formula, source, melting point [°C]
"Ta (Im-3m, bcc)", experimental, 3030
K2CrO4, experimental, 985
LiBr (cubic), experimental, 547
"DyTl3 (Pm-3m, AuCu3 type)", experimental, 925
NbF2(SO3F)3 (powder), experimental, 120
NO2 (solid), experimental, -11.1
Pb3O4 (under oxygen pressure), experimental, 830
Cu0.772Al0.182Be0.046, experimental, 1033
InTe, experimental, 696
CsNO3, experimental, 414
InF3, experimental, 1150
CsV(SO4)2(H2O)12, experimental, 82
ICN (in sealed tube), experimental, 146.5
Pr2Fe17 (incongruent), experimental, 1105
Cu3Sb, experimental, 681
MnSO4(H2O)4, experimental, 30
"LiAlSi2O6 (spodumene, congruent)", experimental, 1423
Al(ClO4)3(H2O)9, experimental, 82
K2Si2O5 (approximate), experimental, 1015
Mn5Si3 (congruent), experimental, 1300
Ir, experimental, 2466
"Pb2SnBi2S6 (orthorhombic, congruent)", experimental, 727
SbOCl (melt decomposes), experimental, 170
OF2 (solid), experimental, -224
"Al6Si2O13 (mullite, incongruent)", experimental, 1810
AgBr0.2Cl0.8, experimental, 410
CS2, experimental, -111.7
Si2Br6, experimental, 95
SmBr2, experimental, 700
Na3PO4(H2O)12, experimental, 69
Sb (gray), experimental, 630
Li2CO3 (approximate), experimental, 723